Measured properties

## BeTe (type II alignment, with ZnSe)
Experimental results
size of the conduction band offset: 2.3 eV

## Al2O3 (amorphous, film, SiC is 4H polytype, with SiC, Al2O3's edge is higher)
Experimental results
size of the conduction band offset: 1.7 eV

## GaAs (average over several GaAs faces, amorphous and crystalline Ge, with Ge, GaAs's edge is higher)
Experimental results
size of the conduction band offset: 0.19 eV

## Al2O3 (ALD Al2O3, with Al0.25Ga0.75N, Al2O3's edge is higher)
Experimental results
size of the conduction band offset: 1.8 eV

## Si (thermal amorphous oxide, approximate, with SiO2, SiO2's edge is higher)
Experimental results
size of the conduction band offset: 3.2 eV

## Al2O3 (film on (-201) Ga2O3, with Ga2O3, Al2O3's edge is higher)
Experimental results
size of the conduction band offset: 1.65 eV

## Si (between hydrogenated amorphous Si (n-type) and crystalline Si (p-type), with Si)
Experimental results
size of the conduction band offset: 0.15 eV

## Si (average over several interfaces, amorphous or crystalline overlayers, with Ge, Si's edge is higher)
Experimental results
size of the conduction band offset: 0.16 eV

## Si ((001) face, with SrTiO3)
Experimental results
size of the conduction band offset: 0.1 eV

## In0.5Ga0.5P (with GaAs, In0.5Ga0.5P's edge is higher)
Experimental results
size of the conduction band offset: 0.12 eV

## HfO2 (film, oxidised Hf film, with GaN, HfO2's edge is higher)
Experimental results
size of the conduction band offset: 2.1 eV

## Gd2O3 (film, MBE film, with GaAs, Gd2O3's edge is higher)
Experimental results
size of the conduction band offset: 1.5 eV

## CuBr (with Ge, CuBr's edge is higher)
Experimental results
size of the conduction band offset: 1.6 eV

## Ga2O3 (Al2O3 by PVD, with Al2O3, Al2O3's edge is higher)
Experimental results
size of the conduction band offset: 3.16 eV

## Si3N4 (amorphous, film, with Si)
Experimental results
size of the conduction band offset: 2 eV

## AlN (film, MBE film, with GaN, AlN's edge is higher)
Experimental results
size of the conduction band offset: 1.4 eV

## SiC (3C, with SiO2, SiO2's edge is higher)
Experimental results
size of the conduction band offset: 3.6 eV

## ZrO2 ((001) face, face is that of the Si substrate, with Si)
Experimental results
size of the conduction band offset: 1.98 eV

## Ga0.51In0.49P (disordered GaInP, with GaAs, Ga0.51In0.49P's edge is higher, 298 K)
Experimental results
size of the conduction band offset: 0.22 eV

## AlN (with GaN, AlN's edge is higher)
Experimental results
size of the conduction band offset: 2.1 eV

## Si (hydrogenated amorphous Si (n-type a-Si:H) on p-type crystalline Si; extracted by comparison with calculated sheet density, with Si)
Experimental results
size of the conduction band offset: 0.15 eV

## InAs (with AlSb, AlSb's edge is higher, 298 K)
Experimental results
size of the conduction band offset: 1.36 eV

## SiO2 (amorphous, film, approximate, with Si, SiO2's edge is higher)
Experimental results
size of the conduction band offset: 3.2 eV

## Al0.48In0.52As (lattice-matched to InP, with Ga0.47In0.53As, Al0.48In0.52As's edge is higher)
Experimental results
size of the conduction band offset: 0.5 eV